Experimental results

composition & method & density [g/cm³] \\
\hline
DyCl3(H2O)6 & experiment & 2.53 \\
KAlSi3O8 (P-1, microcline) & experiment & 2.58 \\
Bi0.85Tm0.15FeO3 (ceramic, rhombohedral perovskite, X-ray density, nominal composition) & experiment & 8.25 \\
Li2CrO4(H2O)2 (298 K) & experiment & 2.15 \\
Cu2O & experiment & 6.13 \\
SO2 & experiment & 1.9 \\
FeNi (P4/mmm, tetrataenite, calculated from cell) & experiment & 8.275 \\
Ga(OH)3 (Im-3, söhngeite, measured specific gravity) & experiment & 3.84 \\
PbZnVO4(OH) (descloizite) & experiment & 6.15 \\
MgAl2O4 (Fd-3m, spinel, fully dense reference density) & experiment & 3.582 \\
Bi2MoO6 (γ'', X-ray density) & experiment & 7.85 \\
CaAl3(PO4)(SO4)(OH)6 (R-3m, woodhouseite, calculated from X-ray cell) & experiment & 3.001 \\
Cu3(WO4)2(OH)2 (cuprotungstite, specific gravity of mineral) & experiment & 7.06 \\
CuPbAsS3 (seligmannite, calculated from X-ray cell) & experiment & 5.54 \\
CoS (amorphous) & experiment & 5.45 \\
MnAl2O4 (Fd-3m, spinel) & experiment & 4.031 \\
NaCaB5O8(OH)2(H2O)3 (tuzlaite) & experiment & 2.24 \\
AsSbS3 (P21/c, getchellite, measured specific gravity) & experiment & 3.92 \\
Bi12SiO20 (cubic) & experiment & 9.21 \\
AlP (298 K) & experiment & 2.38 \\
KN3 (I4/mcm, tetragonal, F5_2) & experiment & 2.038 \\
FeAl & experiment & 5.6 \\
CaFe3Si2O8(OH) (Pnma, ilvaite, calculated from X-ray cell) & experiment & 4.064 \\
Eu (bcc) & experiment & 5.26 \\
Mn3(OH)2(B(OH)4)(PO4) (Pnma, seamanite) & experiment & 3.128 \\
HgI2 & experiment & 6.28 \\
Dy (given as specific gravity) & experiment & 8.54 \\
RbH (cubic, 298 K) & experiment & 2.6 \\
La2O3 (hexagonal) & experiment & 6.48 \\
Mn2SiO4 (Pnma, olivine, 298 K) & experiment & 4.128 \\
Zn (distorted hcp, marked uncertain, 298 K) & experiment & 7.13 \\
Sr2MnUO6 (distorted perovskite, from lattice constant) & experiment & 6.6 \\